K0.8Na0.2NbO3 ([001]C-poled, along [001]) was studied experimentally, and its transverse speed of sound equals 4210 m/s.